$E_g$(SrGeOS2) = 3.9 eV. The accepted value for the band gap of K2SnAs2S6 is 1.89 eV.